Cr5Si3 (293 K) by measurement -> thermal conductivity 10.886 W/(m K)
I (at STP) by measurement -> thermal conductivity 0.4 W/(m K)